Reported measurements

| formula | bond length [Å], measured |
|---|---|
| Ba6Ti17O40 (C2/c, average around Ti(7) site, for Ti-O) | 1.941 |
| SbBr3 (Pnma, β, SbCl3 type, shortest of two distinct bonds, for Sb-Br) | 2.46 |
| Pu (Im-3m, ε, bcc (A2), for Pu-Pu, 773 K) | 3.151 |
| Li (Im-3m, bcc, for Li-Li, 293 K) | 3.038 |
| TiO2 (P42/mnm, rutile, for Ti-O) | 1.945 |
| Zr (P63/mmc, hcp, average of the two near distances, for Zr-Zr, 298 K) | 3.19 |
| NaInSi2O6 (mean Si-O distance in the silicate tetrahedra, for Si-O) | 1.633 |
| CuCl2(H2O)2 (for Cu-O) | 1.96 |
| Pr7Co6Al7 (P4/mbm, for Co-Al) | 2.5 |
| Xe2SO3F3AsF6 (P21/c, for Xe-F) | 1.86 |
| GaN (cubic, for Ga-N, 300 K) | 1.95 |
| MnP4 (triclinic 6-layer (6L), average over the six metal-P bonds, for Mn-P) | 2.275 |
| TiO2 (P42/mnm, rutile, for Ti-O) | 1.95 |
| TiO2 (Pbca, brookite, mean distance, for Ti-O) | 1.96 |
| AgMo6S8 (rhombohedral, intracluster d2, shorter Mo-Mo bond in Mo6 octahedron, for Mo-Mo) | 2.706 |
| UAl8Cu4 (I4/mmm, CeMn4Al8 type, for U-Al) | 3.037 |
| TbO2 (for Tb-O) | 2.26 |
| H2O (Pn-3m, ice VII, quenched, at atmospheric pressure, for O-O) | 2.95 |
| KAlF4 (P21/m, monoclinic, for Al-F, 4 K) | 1.76 |
| Na24In5O15 (I-43m, for In-O) | 2.05 |
| CdCl2 (R-3m, for Cd-Cl) | 2.6633 |
| V2O5 (Pmmn, orthorhombic, bridging oxygen O_II, for V-O) | 1.78 |
| InN (F-43m, sphalerite (B3), for In-N) | 2.156 |
| PdF2 (P42/mnm, rutile, for Pd-F) | 2.16 |
| Mn (Fm-3m, γ, fcc (A1), for Mn-Mn, 1368 K) | 2.731 |
| IrSb2 (CoSb2 type, shorter of alternating metal-metal distances in chains, for Ir-Ir) | 3.05 |
| W (Im-3m, α (bcc), for W-W) | 2.75 |
| NaAsO2(H2O)4 (for As-O) | 1.79 |
| AlB2 (P6/mmm, AlB2 type, for Al-B) | 2.37 |
| CaIrO3 (Cmcm, post-perovskite (CaIrO3 type), average over octahedron, for Ir-O) | 2.023 |
| Na7H4Mn(IO6)3(H2O)17 (Pbcn, mean distance, for I-O) | 1.95 |
| Ba(N3)2 (first azide ion, one bond, for N-N) | 1.168 |